Laboratory data

La0.8333Ti0.5Al0.5O3 (ceramic, at microwave frequency) | experimental | static permittivity 34
Pb(Ti0.46Zr0.54)O3 (ceramic, perovskite, rhombohedral, poled, clamped (constant strain), c = poling axis, along c) | experimental | static permittivity 260
BaTiO3 (ceramic, conventionally sintered 1400 C, grain size 26 um, 5.78 g/cm3) | experimental | static permittivity 2333
BaTiO3 (constant stress, along a) | experimental | static permittivity 2920
ErMnO3 (hexagonal, approximate intrinsic bulk value, 1 Hz to 1 MHz, interface contribution excluded, along c) | experimental | static permittivity 15
Pb0.4Ca0.6Ni0.3333Nb0.6667O3 (ceramic, at 4.2 GHz) | experimental | static permittivity 59
Ba3NiNb0.125Sb1.875O9 (ceramic, at 6.8 GHz) | experimental | static permittivity 14.8
Y3Fe5O12 (Ia-3d, ceramic, garnet, at X-band) | experimental | static permittivity 16.2
Ba3ZnTa2O9 (ceramic, perovskite, at 12 GHz, sintered 1650 C, density 7.92 g/cm3) | experimental | static permittivity 30.2
CsI (temperature doubtful, printed as about 20 K) | experimental | static permittivity 6.49
Se (amorphous, low frequency) | experimental | static permittivity 6.4
C (Fd-3m, diamond, CVD-grown, at 45 MHz-20 GHz) | experimental | static permittivity 5.6
SiO2 (amorphous, at 1 MHz, low-hydroxyl higher-alkali silica, 298 K) | experimental | static permittivity 3.93
LiNbO3 (ferroelectric, 3m, unclamped (constant stress), in the basal plane) | experimental | static permittivity 78
AlN (manufacturer's data) | experimental | static permittivity 9
CaF2 (Fm-3m, fluorite, at 400 MHz) | experimental | static permittivity 6.7
SrDy0.5Ta0.5O3 (ceramic, microwave frequency) | experimental | static permittivity 28
Pb0.46Ca0.46La0.08Fe0.5Nb0.5O3 (ceramic, at microwave frequencies) | experimental | static permittivity 90.8
Ba0.75Bi8.32Ti7O27 (BiT-BBTi superlattice-structured (m=3 and m=4) layered perovskite, at 1 MHz, approximate, along a, 298 K) | experimental | static permittivity 1000
RbTiOPO4 (along c, 298 K) | experimental | static permittivity 23
Ba8Ta6Ni0.25Zn0.75O24 (ceramic, microwave frequency) | experimental | static permittivity 27.6
Sr0.5Ba0.5Nb2O6 (tungsten bronze, at 1 kHz) | experimental | static permittivity 400
Zn2SiO4 (R-3, ceramic, willemite, at microwave frequency) | experimental | static permittivity 6.5
K2S3O6 (at 1.8 MHz, 293 K) | experimental | static permittivity 5.7